Experimental results

| composition | refractive index, measured |
|---|---|
| BaF2 (at 265.2 nm, 298 K) | 1.5122 |
| Al (film, at 492 nm, vacuum-evaporated, 1961 high-purity film) | 0.64 |
| CdCr2S4 (Fd-3m, at 10000 nm, spinel, 298 K) | 2.84 |
| ZnSe (at 1000 nm, Irtran 4 material, 293 K) | 2.485 |